Laboratory data

[measured] KBr: elastic constant C11 = 35 GPa
[measured] Al (Fm-3m, fcc, 900 K): elastic constant C11 = 80.81 GPa
[measured] NaCl (Fm-3m, rock salt): elastic constant C11 = 46.41 GPa
[measured] Nd: elastic constant C11 = 54.8 GPa
[measured] BaTiO3: elastic constant C11 = 222 GPa
[measured] TlAl(SO4)2(H2O)12 (alum): elastic constant C11 = 25.4 GPa
[measured] NaF (Fm-3m, NaCl structure, adiabatic, 4.2 K): elastic constant C11 = 108.5 GPa
[measured] MgSiO3 (perovskite, orthorhombic, adiabatic, 298 K): elastic constant C11 = 515 GPa